Laboratory data

Experiments find that NdGaO3 (GdFeO3 type, Pbn21) has a unit cell of a = 5.426 Å, b = 5.502 Å, c = 7.706 Å. Experiments find that Be2C has a unit cell of a = 4.34 Å. Experiment gives Pb2P2O7 (triclinic) a unit cell of a = 6.975 Å, b = 12.764 Å, c = 6.963 Å. Experiments find that PbVO3 (P4mm, powder, tetragonal perovskite) has a unit cell of a = 3.804 Å, c = 4.677 Å. Experiments find that Ge0.07GaN (P63mc, film, wurtzite, sputtered at 400 C, 120 W) has a unit cell of a = 3.18 Å, c = 5.17 Å. Experiments find that Sr3Al2O6 (Pa-3, powder) has a unit cell of a = 15.842 Å. Experiments find that Tl5.6As15S25.3 (imhofite, subcell) has a unit cell of a = 8.76 Å, b = 24.43 Å, c = 5.74 Å. Experiments find that NiSbS (P213, ullmannite) has a unit cell of a = 5.886 Å. Experiments find that UN1.75 has a unit cell of a = 10.58 Å. Experiment gives HfVSi (P4/nmm, PbFCl type) a unit cell of a = 3.662 Å, c = 7.135 Å. Experiment gives Al2.4Si0.6O4.8 (mullite (2:1)) a unit cell of a = 7.57 Å, b = 7.68 Å. Experiment gives BaPdNd2O5 (P4/mbm) a unit cell of a = 6.739 Å, c = 5.9 Å.